{"formula": "LiOH (PbO type)", "source": "measured", "unit cell": "a = 3.56 Å"}
{"formula": "CsCl0.6Br0.4 (Fm-3m, Fm3m (rock-salt), 833 K)", "source": "measured", "unit cell": "a = 7.13 Å"}
{"formula": "Ag2Ba6ZnSn4S16 (cubic)", "source": "measured", "unit cell": "a = 14.684 Å"}
{"formula": "ScNi4Au (F-43m, powder, MgSnCu4 type)", "source": "measured", "unit cell": "a = 6.828 Å"}
{"formula": "(NH4)3VF6 (cubic)", "source": "measured", "unit cell": "a = 9.04 Å"}
{"formula": "MnS (γ, hexagonal, 298 K)", "source": "measured", "unit cell": "a = 3.983 Å, c = 6.45 Å"}
{"formula": "Pb3SO6 (β, monoclinic)", "source": "measured", "unit cell": "c = 8.053 Å"}
{"formula": "MnO2 (ramsdellite)", "source": "measured", "unit cell": "a = 4.53 Å, b = 9.27 Å, c = 2.87 Å"}
{"formula": "Cu8SiSe6 (orthorhombic)", "source": "measured", "unit cell": "a = 7.278 Å"}
{"formula": "Rb2AmF6 (orthorhombic)", "source": "measured", "unit cell": "a = 6.962 Å, b = 12.001 Å, c = 7.579 Å"}
{"formula": "IrSbS (tolovkite)", "source": "measured", "unit cell": "a = 6.027 Å"}
{"formula": "InAs0.051Sb0.949 (film, thick melt-epitaxy layer)", "source": "measured", "unit cell": "a = 6.457 Å"}
{"formula": "Al5Os (decagonal quasicrystal, rounded period along tenfold axis, along c)", "source": "measured", "unit cell": "c = 16 Å"}
{"formula": "HgBa2Ca7Cu8O18 (P4/mmm, O18+delta)", "source": "measured", "unit cell": "a = 3.847 Å, c = 31.583 Å"}
{"formula": "USiO4 (I41/amd, powder, coffinite (zircon type), hydrothermally grown)", "source": "measured", "unit cell": "a = 6.995 Å, c = 6.263 Å"}
{"formula": "TaBr5 (powder, orthorhombic)", "source": "measured", "unit cell": "c = 18.6 Å"}
{"formula": "Br (oC8, 123 K)", "source": "measured", "unit cell": "a = 6.68 Å, b = 4.49 Å, c = 8.74 Å"}
{"formula": "TiO2 (I41/amd, powder, anatase, doped with 0.9% V)", "source": "measured", "unit cell": "a = 3.786 Å, c = 9.514 Å"}
{"formula": "Cs2KHoCl6 (Fm-3m, elpasolite (cubic K2NaAlF6 type))", "source": "measured", "unit cell": "a = 11.116 Å"}
{"formula": "Na2UF6 (Fm-3m, α, cubic fluorite type, unannealed, metal atoms statistically distributed)", "source": "measured", "unit cell": "a = 5.576 Å"}
{"formula": "NaClO4(H2O)", "source": "measured", "unit cell": "a = 15.555 Å, b = 5.544 Å, c = 11.063 Å"}
{"formula": "Ga2S3 (α, monoclinic, ordered, cell with beta 141.25 deg)", "source": "measured", "unit cell": "a = 11.094 Å, b = 9.578 Å, c = 6.395 Å"}
{"formula": "Ce(OH)3 (hexagonal)", "source": "measured", "unit cell": "a = 6.5 Å, c = 3.82 Å"}
{"formula": "FePt (P4/mmm, L1_0, body-centred tetragonal cell)", "source": "measured", "unit cell": "a = 2.73 Å"}